How wide is the bandgap in CoGeTe? It's about 0.6 eV.

How wide is the bandgap in CoSb2? It's 0.17 eV.

CoSb3 exhibits a bandgap of 0.23 eV.

The bandgap of CoLu3 is 0 eV, as it is metallic.